Measured properties

Researchers measured GaN (3d, for Ga) and found that its core-level binding energy is 19.5 eV. Researchers measured TiO2 (film, Ti 2p3/2, surface oxide component on TiN film, C 1s at 284.8 eV, for Ti) and found that its core-level binding energy is 458.4 eV.